Experimental results

PbO2 (4f7/2, for Pb) | measured | core-level binding energy 137.4 eV
Yb (4d3/2, for Yb) | measured | core-level binding energy 190.8 eV
(NH4)2TeCl6 (4d, for Te) | measured | core-level binding energy 45.3 eV
InTe (In photoelectron line, for In) | measured | core-level binding energy 444.1 eV